## InP (density-of-states)
Measured results
hole mass: 0.64 m_e

## GaN (P63mc, wurtzite, p-doped)
Measured results
hole mass: 1.4 m_e

## AgBr (longitudinal)
Measured results
hole mass: 1.71 m_e

## Bi2Te3 (band curvature mass of one valley, longitudinal, 298 K)
Measured results
hole mass: 0.207 m_e

## Ga0.7In0.3Sb (polycrystal, 300 K)
Measured results
hole mass: 0.4 m_e

## PbSe (band edge, longitudinal, 4 K)
Measured results
hole mass: 0.068 m_e

## GaAs (heavy holes, 300 K)
Measured results
hole mass: 0.62 m_e

## Te (trigonal, in the basal plane)
Measured results
hole mass: 0.114 m_e

## SiC (P63mc, 4H)
Measured results
hole mass: 0.94 m_e

## ZnTe (heavy holes)
Measured results
hole mass: 0.6 m_e

## CdTe (F-43m, zincblende, heavy holes)
Measured results
hole mass: 0.81 m_e

## PbSe (Fm-3m, NaCl type, density-of-states, single valley)
Measured results
hole mass: 0.043 m_e